formula & method & resistivity [μΩ cm] \\
\hline
W2B5 (hexagonal) & experiment & 21 \\
NbC0.965 (ceramic, sintered at 3000 C, 300 K) & experiment & 41.3 \\
Sc (P63/mmc, α, hcp (A3), in the basal plane, 298 K) & experiment & 64.2 \\
Pt (273.15 K) & experiment & 9.847 \\